In the laboratory, Si3N4 (ceramic, fully dense) shows a Young's modulus of 317 GPa.
In the laboratory, Ti0.497Ni0.503 (polycrystal, martensite, shape-memory fiber, apparent tensile modulus, annealed 773 K and quenched) shows a Young's modulus of 26.3 GPa.
In the laboratory, B4C shows a Young's modulus of 441.3 GPa.
According to lab measurements, Dy has a Young's modulus of 63.2 GPa.
In the laboratory, Si shows a Young's modulus of 157 GPa.
In the laboratory, PbF2 (Fm-3m, β) shows a Young's modulus of 60.6 GPa.
According to lab measurements, Fe (polycrystal, bcc, random grain orientation) has a Young's modulus of 205 GPa.
According to lab measurements, Au (film, in-plane, polycrystalline with slight {100} texture, mean of 22 microbridges) has a Young's modulus of 66.2 GPa.
In the laboratory, HfB2 (ceramic, 1673 K) shows a Young's modulus of 300 GPa.
In the laboratory, C (monolayer, graphene, free-standing, defect-free monolayer, in the basal plane) shows a Young's modulus of 1000 GPa.
According to lab measurements, BeO (ceramic, substrate ceramic) has a Young's modulus of 320 GPa.
In the laboratory, Be (fibre) shows a Young's modulus of 245 GPa.
According to lab measurements, ZnSe (F-43m) has a Young's modulus of 75.4 GPa.
According to lab measurements, Al2O3 (ceramic, 99.9% purity) has a Young's modulus of 390 GPa.
In the laboratory, UO2 (1300 K) shows a Young's modulus of 190 GPa.
In the laboratory, Pd (Fm-3m, fcc, 298 K) shows a Young's modulus of 120 GPa.